Values from experiment

SiC (F-43m, 3C, zero-pressure intercept of fit to pressure data) was studied experimentally, and its zone-centre LO phonon equals 972.7 cm⁻¹.